- CuAlTe2 (I-42d, powder, chalcopyrite, 300 K): unit cell (lab-measured) a = 6.023 Å, c = 11.923 Å
- CoNdSi2 (powder, CeNiSi2 type, 1.36 K): unit cell (lab-measured) a = 4.119 Å, b = 16.424 Å, c = 4.034 Å
- CaFe2As2 (orthorhombic): unit cell (lab-measured) b = 5.45 Å
- NbGe2 (P6222, CrSi2 type): unit cell (lab-measured) a = 4.943 Å
- Cu2ZnSnSe4 (kesterite): unit cell (lab-measured) a = 5.677 Å, c = 11.338 Å
- NaY(SO4)2 (powder, monoclinic): unit cell (lab-measured) a = 4.677 Å, b = 6.864 Å, c = 9.566 Å
- LiLa9(SiO4)6O2 (apatite, sample reported as LiLaSiO4, reassigned to this apatite phase): unit cell (lab-measured) a = 9.69 Å, c = 7.15 Å
- Hg2F2: unit cell (lab-measured) a = 3.673 Å, c = 10.884 Å
- NaCdIn2(PO4)3 (monoclinic): unit cell (lab-measured) a = 12.517 Å
- CuCrSnS4 (Fd-3m, spinel): unit cell (lab-measured) a = 10.16 Å
- GdCo2Fe2B (P6/mmm, CeCo4B type, 298 K): unit cell (lab-measured) a = 5.104 Å, c = 6.924 Å
- InAlCuO4 (R-3m, (1,1)-type): unit cell (lab-measured) a = 3.315 Å
- BaMn0.33Ti0.67O3 (Pm-3m, cubic perovskite (3C), quenched from above 55 kbar and 1100 C, measured at ambient conditions): unit cell (lab-measured) a = 4.03 Å
- ZnS (cubic cell): unit cell (lab-measured) a = 5.409 Å
- CuGe5P3 (F-43m, zinc blende): unit cell (lab-measured) a = 5.49 Å
- KTbS2 (R-3m, α-NaFeO2 type): unit cell (lab-measured) a = 4.051 Å, c = 21.87 Å
- Si3N4 (β (hexagonal)): unit cell (lab-measured) a = 7.586 Å, c = 2.902 Å
- Si (experimental reference value): unit cell (lab-measured) a = 5.43 Å
- FeOOH (akaganeite (β)): unit cell (lab-measured) a = 10.6 Å, c = 10.513 Å
- Na52Au80Ge30 (Im-3, Mg32(Zn,Al)49 type): unit cell (lab-measured) a = 14.62 Å
- Sn7(OH)12(SO4)2 (orthorhombic): unit cell (lab-measured) a = 12.472 Å, b = 12.649 Å, c = 12.676 Å
- PbCe2Se4 (I-43d, Th3P4 type): unit cell (lab-measured) a = 9.045 Å
- IrP3 (Im-3, skutterudite, 298 K): unit cell (lab-measured) a = 8.015 Å
- CoPS (pyrite-type derivative, tetragonal, along a, 298 K): unit cell (lab-measured) a = 5.414 Å
- Ba8Cu4.98Si5.88Ge34.76Sn0.18 (Pm-3n, polycrystal, type-I clathrate): unit cell (lab-measured) a = 10.656 Å
- Pr (P63/mmc, α, hcp): unit cell (lab-measured) a = 3.664 Å, c = 5.936 Å
- HoBa2Cu3O7 (nominal O7): unit cell (lab-measured) c = 11.64 Å
- ScAlZnO4 (R-3m, (1,1)-type): unit cell (lab-measured) a = 3.242 Å, c = 25.54 Å
- CuGaSnS4 (F-43m, film, sphalerite, cubic sphalerite subcell, spray pyrolysis): unit cell (lab-measured) a = 5.35 Å
- CaCe2S4 (I-43d, Th3P4 type): unit cell (lab-measured) a = 8.615 Å
- NdSF (P4/nmm, powder, PbFCl type): unit cell (lab-measured) a = 3.93 Å
- W0.6N (P63, film, δ_H^IV): unit cell (lab-measured) a = 2.89 Å, c = 10.8 Å